[experimental] Pu (γ): unit cell = a = 3.159 Å, b = 5.768 Å, c = 10.162 Å
[experimental] PbTiO3 (cubic): unit cell = a = 3.97 Å
[experimental] Cu1.78S (roxbyite): unit cell = a = 53.79 Å, b = 30.9 Å, c = 13.36 Å
[experimental] Mo2N (gamma, cubic, partially disordered, some Mo sites vacant): unit cell = a = 4.165 Å
[experimental] Sr(Ca0.5Re0.5)O3 (orthorhombic perovskite): unit cell = a = 5.76 Å, b = 8.21 Å, c = 5.85 Å
[experimental] WO2 (distorted rutile, rutile-type subcell of distorted structure): unit cell = a = 4.86 Å, c = 2.77 Å
[experimental] ZnGa2S4 (tetragonal): unit cell = c = 10.44 Å
[experimental] (Hg2)2O(NO3)2(HNO3) (Aba2 setting): unit cell = a = 11.222 Å, b = 20.178 Å, c = 9.354 Å